Laboratory data

Task: give the experimental result for Au (300 K).
Answer: heat capacity 25.303 J/(mol K)

Task: give the experimental result for Pb (mean over 0 to 100 C, 273 to 373 K).
Answer: heat capacity 25.7 J/(mol K)

Task: give the experimental result for Ca3(PO4)2.
Answer: heat capacity 230 J/(mol K)

Q: What heat capacity has been measured for Ag (298 K)?
A: 25.3 J/(mol K).

Task: give the experimental result for In2O3 (298 K).
Answer: heat capacity 100.2 J/(mol K)

Q: What heat capacity has been measured for CdCl2 (298 K)?
A: 74.7 J/(mol K).

Q: What heat capacity has been measured for UO2.3333 (α, 298.15 K)?
A: 71.42 J/(mol K).

Q: What heat capacity has been measured for Gd (300 K)?
A: 35.5 J/(mol K).

Q: What heat capacity has been measured for Eu (mean over 0-100 C, 273 to 373 K)?
A: 25.8 J/(mol K).

Task: give the experimental result for ZnCl2 (solidified from melt, 294 to 372 K).
Answer: heat capacity 77.67 J/(mol K)

Task: give the experimental result for Co (III).
Answer: heat capacity 24.8 J/(mol K)

Q: What heat capacity has been measured for Ge (293 K)?
A: 22.1 J/(mol K).

Q: What heat capacity has been measured for C (Fd-3m, diamond, 283.9 K)?
A: 5.669 J/(mol K).

Q: What heat capacity has been measured for Mn (listed as c_v, 293 K)?
A: 26.7 J/(mol K).

Q: What heat capacity has been measured for Tc (P63/mmc, hcp)?
A: 23.5 J/(mol K).

Q: What heat capacity has been measured for SiO2 (amorphous, quartz fibre, 293 K)?
A: 47.4 J/(mol K).

Q: What heat capacity has been measured for CaC2 (I4/mmm, C11, 298 K)?
A: 62.7 J/(mol K).

Task: give the experimental result for Pu (α, 298 K).
Answer: heat capacity 33.7 J/(mol K)

Q: What heat capacity has been measured for HfCl4 (296.55 K)?
A: 120.09 J/(mol K).

Q: What heat capacity has been measured for Pt (fcc, 298 K)?
A: 26.5 J/(mol K).

Q: What heat capacity has been measured for MgAl2O4 (spinel, 295 K)?
A: 128 J/(mol K).

Q: What heat capacity has been measured for BeO (273 K)?
A: 23 J/(mol K).

Q: What heat capacity has been measured for B4C (298 K)?
A: 55.25 J/(mol K).

Task: give the experimental result for Al2(SO4)3(H2O)18 (307 K).
Answer: heat capacity 987 J/(mol K)